Measured properties

formula, source, Seebeck coefficient [μV/K]
Sr2ScNiPO3 (298 K), experimental, -1.2
Ta (150 K), experimental, -0.8
"Re (older Pb reference scale, 300 K)", experimental, -5.42
Pd (273 K), experimental, -9.6